Reported measurements

composition	diffusion coefficient (measured) [cm²/s]
Si (for Hf, 1523 K)	1e-15
V5.0Zr77.5Ti17.5 (bcc, ternary interdiffusion, main coefficient, Ti as solvent, solvent-fixed frame, for Zr, 1073 K)	2.8e-10
Al2O3 (sapphire, for Fe, 1573 K)	2.05e-13
Pu (1.12 at% Mg, for Mg, 693 K)	3.1e-11
LiNbO3 (for Ti, in the basal plane, 1273 K)	1.4e-12
Fe (α, for C, 773 K)	2.9e-08
AgBr (2-4 mol% Cd, for Cd, 572 K)	1.1e-07
Pu (chemical diffusion, 0.56 at.% Mg, for Mg, 693 K)	3.5e-11